As measured, Y3Al5O12 (YAG, 1273 K) is found to have a thermal conductivity of 3.2 W/(m K).

As measured, NaCl (500 K) is found to have a thermal conductivity of 3 W/(m K).

LaCrO3 (1273 K) was studied experimentally, and its thermal conductivity equals 4 W/(m K).

As measured, TiO2 (80 K) is found to have a thermal conductivity of 18 W/(m K).

Ca0.97Yb0.03F2.03 (Fm-3m, ceramic, fluorite, 300 K) was studied experimentally, and its thermal conductivity equals 4.5 W/(m K).

Na (at 0 or 20 °C) was studied experimentally, and its thermal conductivity equals 138 W/(m K).

As measured, CeFe4Sb12 (polycrystal, skutterudite, approximate) is found to have a thermal conductivity of 1 W/(m K).

Li (solid at its melting point) was studied experimentally, and its thermal conductivity equals 71 W/(m K).